[lab-measured] ZnO (0 K): band gap = 3.4 eV
[lab-measured] ZnGeN2 (Pna21, orthorhombic): band gap = 3.3 eV
[lab-measured] CuCl (direct, 4.2 K): band gap = 3.4 eV
[lab-measured] ZnTe (F-43m, sphalerite, conduction minimum at Gamma): band gap = 2.2 eV
[lab-measured] TmTe (4f13 to 4f12 5d gap): band gap = 0.3 eV
[lab-measured] WO3 (monoclinic): band gap = 2.4 eV
[lab-measured] InAs (rounded value, 298 K): band gap = 0.4 eV
[lab-measured] InP (bulk, 298 K): band gap = 1.4 eV
[lab-measured] GaAs (substrate band-to-band transition, photoreflectance, 298 K): band gap = 1.4 eV
[lab-measured] Zn2In2O5 (film, polycrystalline conducting film, sputtered at 350 °C): band gap = 2.9 eV
[lab-measured] GaAs (extrapolated to 0 K, Varshni fit, 0 K): band gap = 1.5 eV
[lab-measured] NiO (film): band gap = 3.5 eV
[lab-measured] CdGeAs2 (p-type, photoconductivity, 80 K): band gap = 0.5 eV
[lab-measured] Zn0.54Mg0.46O (film, hexagonal): band gap = 4.2 eV
[lab-measured] SrTiO3 (cubic perovskite): band gap = 3.3 eV
[lab-measured] BiOCl: band gap = 3.5 eV